formula	unit cell (lab-measured)
ZnEr2S4 (olivine type)	a = 13.344 Å, b = 7.786 Å, c = 6.299 Å